{"formula": "NbP (tetragonal)", "source": "lab-measured", "microindentation hardness [kgf/mm²]": 374}
{"formula": "W2B5 (load 30 g)", "source": "lab-measured", "microindentation hardness [kgf/mm²]": 2663}
{"formula": "C0.75H0.25 (amorphous, film, a-C:H, rf-PECVD)", "source": "lab-measured", "microindentation hardness [kgf/mm²]": 2200}
{"formula": "TiC (cubic)", "source": "lab-measured", "microindentation hardness [kgf/mm²]": 2900}
{"formula": "ZrC (polycrystal, 100 g load, pyrolytic deposit, composition ZrC0.96-0.97N0.01-0.02)", "source": "lab-measured", "microindentation hardness [kgf/mm²]": 2700}
{"formula": "TaC (cubic)", "source": "lab-measured", "microindentation hardness [kgf/mm²]": 1600}
{"formula": "Al2O3", "source": "lab-measured", "microindentation hardness [kgf/mm²]": 2150}
{"formula": "Al2SiO4F2 (topaz)", "source": "lab-measured", "microindentation hardness [kgf/mm²]": 1430}
{"formula": "ThC (NaCl type, 50-200 g load)", "source": "lab-measured", "microindentation hardness [kgf/mm²]": 850}
{"formula": "La5Si3 (load 30-80 g)", "source": "lab-measured", "microindentation hardness [kgf/mm²]": 592}
{"formula": "V", "source": "lab-measured", "microindentation hardness [kgf/mm²]": 65}
{"formula": "Al0.9936Cu0.0064 (polycrystal, solid-solution grain in air-cooled alloy, composition from hardness calibration curve, 298 K)", "source": "lab-measured", "microindentation hardness [kgf/mm²]": 44}
{"formula": "Mg2Si (Fm-3m, CaF2 type, 873 K)", "source": "lab-measured", "microindentation hardness [kgf/mm²]": 180}
{"formula": "CrSi2 (120 g load)", "source": "lab-measured", "microindentation hardness [kgf/mm²]": 800}
{"formula": "TaN (hexagonal)", "source": "lab-measured", "microindentation hardness [kgf/mm²]": 1060}
{"formula": "CoSb3 (skutterudite, 298 K)", "source": "lab-measured", "microindentation hardness [kgf/mm²]": 370}
{"formula": "ZrC (face-centred cubic)", "source": "lab-measured", "microindentation hardness [kgf/mm²]": 2600}
{"formula": "AgCl0.35Br0.65 (mixed crystal at melting minimum; percent composition taken as mol%)", "source": "lab-measured", "microindentation hardness [kgf/mm²]": 17}
{"formula": "Y2O3 (film, evaporated deposit, deposited at 721 C, grain size 58 um, 298 K)", "source": "lab-measured", "microindentation hardness [kgf/mm²]": 502}
{"formula": "Y2O3 (film, evaporated deposit, deposited at 304 C, grain size 8 um, 298 K)", "source": "lab-measured", "microindentation hardness [kgf/mm²]": 331}
{"formula": "NdB6 (Pm-3m, CaB6 type)", "source": "lab-measured", "microindentation hardness [kgf/mm²]": 2540}
{"formula": "NbC (ceramic, as sintered, 15.1% porosity, 0.63 wt% free carbon)", "source": "lab-measured", "microindentation hardness [kgf/mm²]": 1600}
{"formula": "Ge0.816Si0.184 (polycrystal, equilibrium sample, composition converted from wt.%)", "source": "lab-measured", "microindentation hardness [kgf/mm²]": 896}
{"formula": "Mo2C (50 gf load)", "source": "lab-measured", "microindentation hardness [kgf/mm²]": 1500}
{"formula": "ZrO2 (monoclinic)", "source": "lab-measured", "microindentation hardness [kgf/mm²]": 1200}
{"formula": "W2B5 (120 g load)", "source": "lab-measured", "microindentation hardness [kgf/mm²]": 2500}
{"formula": "CoSi2 (Fm-3m, cubic)", "source": "lab-measured", "microindentation hardness [kgf/mm²]": 580}
{"formula": "TaSi2 (P6222, ceramic, C40, 100 g load, hot-pressed)", "source": "lab-measured", "microindentation hardness [kgf/mm²]": 1560}
{"formula": "C (diamond)", "source": "lab-measured", "microindentation hardness [kgf/mm²]": 8820}
{"formula": "ZrC (polycrystal, as-cast alloy, varies over homogeneity range)", "source": "lab-measured", "microindentation hardness [kgf/mm²]": 2150}
{"formula": "ZrAl2 (hexagonal)", "source": "lab-measured", "microindentation hardness [kgf/mm²]": 445}
{"formula": "Cr2B (tetragonal)", "source": "lab-measured", "microindentation hardness [kgf/mm²]": 1250}